formula	formation enthalpy (lab-measured) [kJ/mol]
MgMoO4 (298 K)	-1400.8
CaSO4 (soluble α, 298.15 K)	-1423.7
BaSe (cubic)	-364
V5O9 (298 K)	-3380.4